Measured properties

AlO(OH) (boehmite, 298 K) by measurement -> density 3.014 g/cm³
W (filament, average specific gravity) by measurement -> density 19.3 g/cm³
KAl2(AlSi3O10)(OH)2 (C2/c, muscovite-2M1, calculated from X-ray cell) by measurement -> density 2.818 g/cm³
NaCl (Fm-3m, halite, specific gravity of mineral) by measurement -> density 2.1 g/cm³
PbSe (Fm-3m, cubic) by measurement -> density 8.1 g/cm³
ThSi by measurement -> density 8.962 g/cm³
Gd4GeO8 by measurement -> density 7.77 g/cm³
Zr2SC (P63/mmc, theoretical density from lattice parameters) by measurement -> density 6.2 g/cm³